Values from experiment

Pb (for Sb, 461 to 588 K) | experimental | diffusion prefactor D0 0.29 cm²/s
V (bcc, low-temperature term of two-exponential fit, for V) | experimental | diffusion prefactor D0 0.39 cm²/s
Zr (β, chemical diffusion, for N, 1193 to 1913 K) | experimental | diffusion prefactor D0 0.015 cm²/s
Ag (for H, 473 to 1053 K) | experimental | diffusion prefactor D0 0.00282 cm²/s
InP (F-43m, zincblende, for In) | experimental | diffusion prefactor D0 100000 cm²/s
Pu0.6Zr0.4 (polycrystal, for Pu, 913 to 1113 K) | experimental | diffusion prefactor D0 0.04 cm²/s
Cr0.477Ni0.523 (polycrystal, for Ni, 1223 to 1473 K) | experimental | diffusion prefactor D0 1.74 cm²/s
Th (polycrystal, β, for Fe, 1613 to 1898 K) | experimental | diffusion prefactor D0 0.004 cm²/s
Ti (Im-3m, polycrystal, β, lower-energy term of two listed, for P, 1223 to 1873 K) | experimental | diffusion prefactor D0 0.00362 cm²/s
Al (chemical diffusion, 0-0.5 at% Si, for Si, 738 to 873 K) | experimental | diffusion prefactor D0 0.9 cm²/s
CoO (polycrystal, oxygen pressure 1 atm, for Co, 1283 to 1613 K) | experimental | diffusion prefactor D0 0.0022 cm²/s
Fe2SiO4 (Fe-Mg interdiffusion, oxygen fugacity 1e-12, for Mg, along c, 1273 to 1398 K) | experimental | diffusion prefactor D0 7.6e-07 cm²/s
Cu0.335Zn0.665 (γ, chemical interdiffusion coefficient, for Zn, 798 to 923 K) | experimental | diffusion prefactor D0 0.0028 cm²/s
GaAs (for S) | experimental | diffusion prefactor D0 2.6e-05 cm²/s
Pb0.999Ag0.001 (for Pb) | experimental | diffusion prefactor D0 6.7 cm²/s
Zr0.85Ca0.15O1.85 (for O, 953 to 1173 K) | experimental | diffusion prefactor D0 0.0051 cm²/s